{"formula": "Ba3Al2As4 (orthorhombic, from X-ray cell, 200 K)", "source": "experimental", "density [g/cm³]": 4.909}
{"formula": "B2O3 (amorphous, glass, relative density)", "source": "experimental", "density [g/cm³]": 1.84}
{"formula": "Pd (technically pure, 298 K)", "source": "experimental", "density [g/cm³]": 12.075}
{"formula": "FeS2 (Pa-3, pyrite, specific gravity of mineral)", "source": "experimental", "density [g/cm³]": 5.02}
{"formula": "CaMg(UO2)(CO3)3(H2O)12 (P21/m, swartzite, measured specific gravity)", "source": "experimental", "density [g/cm³]": 2.3}
{"formula": "MgAl2O4 (750 K)", "source": "experimental", "density [g/cm³]": 3.537}
{"formula": "H2O (ice Ih, 93.15 K)", "source": "experimental", "density [g/cm³]": 0.9332}
{"formula": "MgCl2 (rhombohedral)", "source": "experimental", "density [g/cm³]": 2.32}
{"formula": "Ge3As2Te6 (trigonal)", "source": "experimental", "density [g/cm³]": 6.29}
{"formula": "Ca5(PO4)3OH (P63/m, hydroxylapatite, 298 K)", "source": "experimental", "density [g/cm³]": 3.155}
{"formula": "BaB6 (cubic)", "source": "experimental", "density [g/cm³]": 4.39}
{"formula": "ZnCr2O4 (Fd-3m)", "source": "experimental", "density [g/cm³]": 5.367}
{"formula": "BaSi2O5 (Eu-doped)", "source": "experimental", "density [g/cm³]": 3.73}
{"formula": "KZn4Ga5S12 (hexagonal axes, rhombohedral, calculated from X-ray cell)", "source": "experimental", "density [g/cm³]": 3.644}
{"formula": "Li3Sb (290 K)", "source": "experimental", "density [g/cm³]": 3.2}
{"formula": "Cu5FeS4 (bornite)", "source": "experimental", "density [g/cm³]": 5.1}
{"formula": "CaMgSi2O6 (diopside, approximate value)", "source": "experimental", "density [g/cm³]": 3.3}
{"formula": "PuB", "source": "experimental", "density [g/cm³]": 14.1}
{"formula": "BeO (ceramic, α, 99.5% BeO ceramic)", "source": "experimental", "density [g/cm³]": 3.008}
{"formula": "Nb2C (α, orthorhombic, X-ray density)", "source": "experimental", "density [g/cm³]": 7.85}
{"formula": "NH4MgPO4(H2O) (dittmarite)", "source": "experimental", "density [g/cm³]": 2.15}
{"formula": "Cs2LiYCl6", "source": "experimental", "density [g/cm³]": 3.31}
{"formula": "BaTiO3 (ceramic, tetragonal perovskite, X-ray (theoretical) density from measured unit cell volume)", "source": "experimental", "density [g/cm³]": 6.016}
{"formula": "SiC (alpha, whisker, from specific gravity)", "source": "experimental", "density [g/cm³]": 3.15}
{"formula": "CaB3O4(OH)3(H2O) (colemanite)", "source": "experimental", "density [g/cm³]": 2.44}
{"formula": "Fe3O4 (magnetite, 298 K)", "source": "experimental", "density [g/cm³]": 5.12}
{"formula": "RhAs2 (P21/c, arsenopyrite, 298 K)", "source": "experimental", "density [g/cm³]": 8.15}
{"formula": "SiO (amorphous, film, evaporated at 1350 C, 300 K)", "source": "experimental", "density [g/cm³]": 2.3}
{"formula": "YbBr3 (rhombohedral)", "source": "experimental", "density [g/cm³]": 5.1}
{"formula": "NaAlSi2O6 (polycrystal, jadeite, approximate, from specific gravity, natural jade)", "source": "experimental", "density [g/cm³]": 3.33}
{"formula": "PbTiO3 (macedonite, tetragonal perovskite)", "source": "experimental", "density [g/cm³]": 7.82}
{"formula": "FeS2 (α)", "source": "experimental", "density [g/cm³]": 5.03}